Values from experiment

Measurements on Cu0.90Mo3S4 (R-3, CoMo3S4 type, 298 K) yield a density of 5.75 g/cm³. By experiment, one obtains for Pb3Cl4O(H2O) (fiedlerite, 293 K) a density of 5.88 g/cm³. Measurements on NH4NO3 (solid, specific gravity relative to water) yield a density of 1.74 g/cm³. By experiment, one obtains for Pt0.747Ir0.253 (293 K) a density of 21.7 g/cm³. Measurements on KTiOAsO4 yield a density of 3.45 g/cm³. By experiment, one obtains for Ca2UO2(CO3)3(H2O)10 (liebigite) a density of 2.41 g/cm³. Measurements on Ba3Pb5 (Cmcm, Pu3Pd5 type) yield a density of 8.39 g/cm³. By experiment, one obtains for K14Al14Si14O56(H2O)12 (zeolite M, fully hydrated zeolite) a density of 2.37 g/cm³. Measurements on Ag8GeS6 (argyrodite, specific gravity of mineral) yield a density of 6.1 g/cm³. By experiment, one obtains for Fe3C (orthorhombic) a density of 7.73 g/cm³. By experiment, one obtains for Fe3O4 (magnetite, approximate specific gravity of mineral) a density of 5.2 g/cm³. By experiment, one obtains for Cu2Ce2(UO2)(CO3)5(OH)2(H2O)1.5 (P6/mmm, astrocyanite-(Ce), calculated from X-ray cell; natural, Nd-bearing) a density of 3.95 g/cm³. By experiment, one obtains for ZrB2 (hexagonal, theoretical density) a density of 6.1 g/cm³. By experiment, one obtains for CdGeAs2 (298 K) a density of 5.58 g/cm³. Measurements on K2SiF6 (cubic, 290 K) yield a density of 2.666 g/cm³. Measurements on NaNO3 (nitratite, specific gravity of mineral) yield a density of 2.29 g/cm³. Measurements on Pb2U5O17(H2O)4 (curite) yield a density of 7.2 g/cm³. By experiment, one obtains for Mo (Im-3m, bcc) a density of 10.19 g/cm³. Measurements on Ta2N (hexagonal) yield a density of 15.81 g/cm³. By experiment, one obtains for MgCO3 (R-3c, magnesite, mineral specific gravity) a density of 3 g/cm³. By experiment, one obtains for CuBiS2 (emplectite, given as specific gravity, 298 K) a density of 6.38 g/cm³. Measurements on Bi12GeO20 (I23, theoretical (X-ray) density) yield a density of 9.222 g/cm³. Measurements on TiC (refractory fibre) yield a density of 4.9 g/cm³. Measurements on In (given as relative density) yield a density of 7.31 g/cm³. Measurements on Mg3Al2Si3O12 (Ia-3d, pyrope garnet) yield a density of 3.51 g/cm³. By experiment, one obtains for CaMnSiO4 (glaucochroite) a density of 3.4 g/cm³. By experiment, one obtains for PuB4 a density of 9.265 g/cm³. By experiment, one obtains for Ag0.93Cu1.07S (Cmcm, stromeyerite, III, orthorhombic, X-ray density, 298 K) a density of 6.194 g/cm³. Measurements on CdSnAs2 (I-42d, chalcopyrite, 298 K) yield a density of 5.71 g/cm³. Measurements on Ho (293 K) yield a density of 8.803 g/cm³. Measurements on Sr11InSb9 (orthorhombic, X-ray density, 120 K) yield a density of 5.086 g/cm³. Measurements on NaNO2 (orthorhombic, 273 K) yield a density of 2.17 g/cm³.